Researchers measured La2CaB10O19 and found that its unit cell is b = 6.577 Å.